Reported measurements

Q: What size of the valence band offset has been measured for Si (film, both layers strained on relaxed Si0.7Ge0.3, with Si0.4Ge0.6, Si0.4Ge0.6's edge is higher)?
A: 435 meV.

Q: What size of the valence band offset has been measured for In0.15Ga0.85As (heavy-hole band edge, strained to GaAs, with GaAs)?
A: 52 meV.

Task: give the experimental result for PbSe (uncertainty 30 meV, nearly aligned bands, with Pb0.987Eu0.013Se, PbSe's edge is higher, 298 K).
Answer: size of the valence band offset 9 meV

Task: give the experimental result for ZnSe (with ZnS0.12Se0.88).
Answer: size of the valence band offset 100 meV

Task: give the experimental result for Si0.79Ge0.2C0.01 (film, epitaxial layer on Si, with Si).
Answer: size of the valence band offset 125 meV

Task: give the experimental result for InAs (approximate, in type-II superlattice, with GaSb, 77 K).
Answer: size of the valence band offset 510 meV

Q: What size of the valence band offset has been measured for Si (film, tensile strained Si on relaxed Si0.8Ge0.2 buffer, with Si0.8Ge0.2, Si0.8Ge0.2's edge is higher)?
A: 160 meV.

Task: give the experimental result for In0.53Ga0.47As (InP grown on InGaAs, with InP).
Answer: size of the valence band offset 340 meV

Q: What size of the valence band offset has been measured for In0.53Ga0.47As (with InP)?
A: 340 meV.

Q: What size of the valence band offset has been measured for Zn0.85Cd0.15Se (film, pseudomorphic strained layers on relaxed ZnSe, with Zn0.84Mn0.16Se)?
A: 30 meV.

Q: What size of the valence band offset has been measured for In0.53Ga0.47As (with InP)?
A: 325 meV.

Q: What size of the valence band offset has been measured for InP (superlattice, with Ga0.47In0.53As, Ga0.47In0.53As's edge is higher)?
A: 346 meV.